{"formula": "TiO2 (rutile, 298 K)", "source": "measured", "density [kg/m³]": 4260}
{"formula": "Tl (P63/mmc, hcp, 293 K)", "source": "measured", "density [kg/m³]": 11800}
{"formula": "ZnO (hexagonal, 293 K)", "source": "measured", "density [kg/m³]": 5606}
{"formula": "La (α, 297 K)", "source": "measured", "density [kg/m³]": 6146}
{"formula": "LaMnO3 (from lattice constants, 298 K)", "source": "measured", "density [kg/m³]": 6600}
{"formula": "CdSiO3 (P21/c)", "source": "measured", "density [kg/m³]": 5100}
{"formula": "Os (1000 K)", "source": "measured", "density [kg/m³]": 22250}
{"formula": "BaTiO3 (literature input to plate model)", "source": "measured", "density [kg/m³]": 5800}
{"formula": "Li2CO3 (solid near melting temperature)", "source": "measured", "density [kg/m³]": 2114}
{"formula": "Co (100 K)", "source": "measured", "density [kg/m³]": 8919}
{"formula": "Dy (hcp, 293 K)", "source": "measured", "density [kg/m³]": 8536}
{"formula": "SiO2 (amorphous, fused silica)", "source": "measured", "density [kg/m³]": 2214}
{"formula": "Cu (polycrystal, nonporous, unidirectionally solidified)", "source": "measured", "density [kg/m³]": 8904}
{"formula": "Na2S2O3(H2O)5", "source": "measured", "density [kg/m³]": 1700}
{"formula": "LiGaO2 (orthorhombic 2mm)", "source": "measured", "density [kg/m³]": 4187}
{"formula": "Mg (>99% pure)", "source": "measured", "density [kg/m³]": 1740}
{"formula": "SiC (whisker, about 0.5 um diameter)", "source": "measured", "density [kg/m³]": 3200}
{"formula": "BaSO4 (Pnma, baryte)", "source": "measured", "density [kg/m³]": 4500}
{"formula": "Ca5(SiO4)2(SO4) (Pnma, silicocarnotite type)", "source": "measured", "density [kg/m³]": 2973}
{"formula": "W0.752Re0.248 (W-25 wt% Re, 293.15 K)", "source": "measured", "density [kg/m³]": 19800}
{"formula": "C0.69H0.31 (amorphous, film, a-C:H, dc cathode PECVD)", "source": "measured", "density [kg/m³]": 1700}
{"formula": "UO2 (ceramic, bulk density of test ceramic, depleted uranium)", "source": "measured", "density [kg/m³]": 10860}
{"formula": "Fe0.95O (wüstite)", "source": "measured", "density [kg/m³]": 5721}
{"formula": "Be (continuous fibre)", "source": "measured", "density [kg/m³]": 1827}